Experimental results

As measured, Hg3AsSbS3 (tvalchrelidzeite) is found to have a unit cell of a = 11.553 Å, b = 4.385 Å, c = 15.637 Å. Ho2O2SO4 (powder, orthorhombic) was studied experimentally, and its unit cell equals a = 4.143 Å. Ni52Mn25Ga23 (7M martensite, monoclinic, gamma = 90.5 deg, cubic parent-phase axes) was studied experimentally, and its unit cell equals a = 6.14 Å, b = 5.78 Å, c = 5.51 Å. Fe3C (cementite, slowly cooled) was studied experimentally, and its unit cell equals a = 4.523 Å, b = 5.089 Å, c = 6.743 Å. As measured, MoC0.69 (Fm-3m, β-MoC1-x, fcc (B1), rapidly quenched) is found to have a unit cell of a = 4.266 Å. PbBi2Te4 (rhombohedral) was studied experimentally, and its unit cell equals a = 4.438 Å, c = 41.775 Å. HoInO3 (P63cm, hexagonal YMnO3 type) was studied experimentally, and its unit cell equals a = 6.271 Å, c = 12.263 Å. SrAl3(SO4)(PO4)(OH)6 (R-3m) was studied experimentally, and its unit cell equals a = 6.96 Å. HgAl2Se4 (I-4, defect chalcopyrite, 298 K) was studied experimentally, and its unit cell equals a = 5.708 Å, c = 10.74 Å. SiC (R3m, 15R) was studied experimentally, and its unit cell equals a = 3.079 Å. As measured, InN (P63mc, wurtzite) is found to have a unit cell of a = 3.53 Å, c = 5.69 Å. As measured, PbTiO3 (tetragonal perovskite, 298 K) is found to have a unit cell of a = 3.896 Å, c = 4.144 Å.